formula & method & refractive index \\
\hline
Na2Al12O19 (at 589 nm, hexagonal, along c) & experiment & 1.65 \\
LiCl (extrapolated to infinite wavelength) & experiment & 1.646 \\
Si (at 50000 nm) & experiment & 3.4197 \\
NaCa3(UO2)(CO3)3(SO4)F(H2O)10 (Cmmm, at 589 nm, schröckingerite, natural, Argentina, greatest principal value) & experiment & 1.544 \\
CaNiSi2O6 (at 589 nm, clinopyroxene, middle principal value) & experiment & 1.7513 \\
BaCl2(H2O)2 (monoclinic, red light, middle principal value) & experiment & 1.64 \\
LiF (at 633 nm) & experiment & 1.39 \\
Na2ZrSiO5 (at 589 nm, orthorhombic, greatest principal value) & experiment & 1.79 \\
NaCa2Al2(PO4)2F4(OH)(H2O)2 (P21/m, at 589 nm, morinite, greatest principal value) & experiment & 1.565 \\
Na3AlF6 (at 589 nm, cryolite, monoclinic, middle principal value) & experiment & 1.338 \\
Al2O3 (film, at 500 nm) & experiment & 1.67 \\
Mg4Al10Si2O23 (at 589 nm, sapphirine, middle principal value) & experiment & 1.7088 \\
(NH2OH)2H2GeF6(H2O)2 (at 589 nm, monoclinic, least principal value) & experiment & 1.418 \\
MgCO3 (R-3c, at 589 nm, magnesite, along c, 298 K) & experiment & 1.509 \\
LiNbO3 (typical value, along c) & experiment & 2.2 \\
S (at 589 nm, orthorhombic, middle principal value) & experiment & 2.04 \\
H2O (at 589 nm, ice, mean index) & experiment & 1.309 \\
LiF (at 3000 nm) & experiment & 1.367 \\
SrTiO3 (film) & experiment & 2.5 \\
BaSO4 (at 589 nm, barite, least principal value, 473 K) & experiment & 1.6334 \\
C (Fd-3m, diamond, green light) & experiment & 2.427 \\
PbAlF3(OH)2 (P-1, at 589 nm, artroeite, greatest principal value) & experiment & 1.691 \\
VO2 (P42/mnm, film, at 1500 nm, rutile, metallic phase, CVD at 525 °C, 0.6 L/min O2, 338 K) & experiment & 1.638 \\
ZnS (polycrystal, Ag-activated, 298 K) & experiment & 2.36 \\